Values from experiment

Measurements on ZrSi2 (orthorhombic) yield a unit cell of c = 3.665 Å.
By experiment, one obtains for Ga2O3 (β, nanowires about 60 nm across) a unit cell of a = 12.23 Å, b = 3.04 Å, c = 5.8 Å.
By experiment, one obtains for Sr(Cd0.5U0.5)O3 (orthorhombic) a unit cell of a = 6.03 Å, b = 8.42 Å, c = 5.91 Å.
Measurements on Ba0.63Ru2.74Ga1.26O8 (hollandite, tetragonal) yield a unit cell of a = 9.851 Å, c = 2.982 Å.
Measurements on IrGe (B31) yield a unit cell of a = 5.6 Å, b = 3.493 Å, c = 6.29 Å.
By experiment, one obtains for Na6Co3B2P5O21Cl(H2O) (orthorhombic) a unit cell of a = 14.064 Å, b = 9.881 Å, c = 14.001 Å.
Measurements on Bi2Te1.52S1.48 (R-3m, 200 K) yield a unit cell of a = 4.188 Å, c = 29.405 Å.
By experiment, one obtains for Ni3(AsO4)2(H2O)8 (annabergite) a unit cell of a = 10.142 Å, b = 13.311 Å, c = 4.707 Å.
Measurements on Er0.22Au0.54In0.24 (Im-3m, alpha-Fe type) yield a unit cell of a = 3.43 Å.
Measurements on Ga (orthorhombic) yield a unit cell of a = 4.519 Å, c = 7.659 Å.
Measurements on Fe11S12 (6C pyrrhotite, hexagonal cell, possibly orthorhombic) yield a unit cell of a = 6.892 Å, c = 34.476 Å.
Measurements on NH4H2PO4 (I-42d, 152 K) yield a unit cell of a = 7.467 Å, c = 7.54 Å.
By experiment, one obtains for Ag3.15Sb0.85 (dyscrasite) a unit cell of a = 3.008 Å, b = 4.828 Å, c = 5.214 Å.
By experiment, one obtains for TiBr4 (monoclinic) a unit cell of a = 10.17 Å, b = 7.09 Å, c = 10.41 Å.
Measurements on CrSi2 (hexagonal CrSi2 type, 300 K) yield a unit cell of a = 4.428 Å, c = 6.369 Å.
Measurements on Ag2BaSnSe4 (orthorhombic) yield a unit cell of a = 7.115 Å.
Measurements on Si3N4 (β) yield a unit cell of a = 7.606 Å, c = 2.909 Å.
By experiment, one obtains for LiNiRhF6 (P42/mnm, trirutile) a unit cell of a = 4.641 Å, c = 9.188 Å.
By experiment, one obtains for YOF (Fm-3m, β, fluorite type) a unit cell of a = 5.363 Å.
By experiment, one obtains for BaHBr (P4/nmm, PbFCl type) a unit cell of a = 4.555 Å, c = 7.403 Å.
By experiment, one obtains for MgO a unit cell of a = 4.212 Å.
Measurements on Ti40Al12Nb18Si30 (hexagonal Ti5Si3 type, reaction-layer grain, composition from EDS) yield a unit cell of a = 7.8 Å, c = 5 Å.
By experiment, one obtains for La2Ba2Cu2Ti2O11 (quadruple perovskite) a unit cell of a = 3.935 Å.
Measurements on Ba(Sr0.5Re0.5)O3 (tetragonal perovskite) yield a unit cell of a = 8.6 Å, c = 8.29 Å.
By experiment, one obtains for NdFe11Ti (I4/mmm, polycrystal, ThMn12 type, annealed at 1100 C, single-phase) a unit cell of a = 8.587 Å, c = 4.793 Å.
By experiment, one obtains for Li0.27Mn2O4 (Fd-3m, spinel, 298 K) a unit cell of a = 8.155 Å.
By experiment, one obtains for Cu2Se (F-43m, cubic F-43m) a unit cell of a = 5.84 Å.
Measurements on Mo3Sb7 (Im-3m, Ir3Ge7 type) yield a unit cell of a = 9.591 Å.
Measurements on NdAuPb (P63/mmc, powder, CaIn2 type) yield a unit cell of a = 4.764 Å, c = 7.628 Å.
Measurements on CoU6 (tI28) yield a unit cell of a = 10.36 Å.
By experiment, one obtains for TbB4 (P4/mbm, ThB4 type) a unit cell of a = 7.12 Å, c = 4.042 Å.
By experiment, one obtains for EuGeS3 (triclinic) a unit cell of a = 8.381 Å, b = 8.453 Å, c = 11.834 Å.